For Ag₂Mo₃Te₃O₁₆, Eg = 2.85 eV. Hg₅In₂Te₈'s energy gap is 0.7 eV.